Measurements on CuFeS2 (chalcopyrite) yield a heat capacity of 97.6 J/(mol K).
By experiment, one obtains for Pb (fcc, 298 K) a heat capacity of 26.48 J/(mol K).
Measurements on LiAlSi4O10 (petalite, 298 K) yield a heat capacity of 245.3 J/(mol K).
By experiment, one obtains for Tb (273 K) a heat capacity of 29.6 J/(mol K).
By experiment, one obtains for CaO a heat capacity of 42.8 J/(mol K).
By experiment, one obtains for Re (hcp, 298 K) a heat capacity of 25.4 J/(mol K).
By experiment, one obtains for C (graphite, 298.15 K) a heat capacity of 8.526 J/(mol K).
Measurements on Ag2O (298.15 K) yield a heat capacity of 65.98 J/(mol K).
By experiment, one obtains for Hf (P63/mmc, hcp) a heat capacity of 25 J/(mol K).
By experiment, one obtains for AgCN (R3m, trigonal, 298 K) a heat capacity of 66.5 J/(mol K).
Measurements on Au (mean over the temperature range, 273 to 373 K) yield a heat capacity of 26.4 J/(mol K).
By experiment, one obtains for SiC (β, 298.15 K) a heat capacity of 26.8 J/(mol K).